Laboratory data

compound	activation energy of diffusion (measured) [meV]
Ti2FeO0.45H1.44 (Fd-3m, E93, for H, 200 to 290 K)	112
Pd (polycrystal, fcc, dilute alpha-PdHx, x = 0.02-0.04, approximate, octahedral jump model, for H, 582 to 704 K)	165
TiCr1.8H0.55 (C15, from proton NMR jump rates, T1rho above minimum, for H)	190
Mg2NiH3.72 (β, for H, 210 to 480 K)	250
ZrMn2H3.2 (P63/mmc, C14, for H, 160 to 400 K)	165
V (Im-3m, bcc, for H)	45
LaNi4.5Al0.5H5.24 (for H)	280
Ti2FeO0.23H2.84 (Fd-3m, E93, for H, 200 to 290 K)	185
Ti1.2Mn1.8H2.9 (P63/mmc, C14, for H, 257 to 376 K)	225
HfV2H2.1 (Fd-3m, C15, for H, 160 to 400 K)	190
Ti0.8Zr0.2CrMnH3 (P63/mmc, C14, for H, 230 to 360 K)	220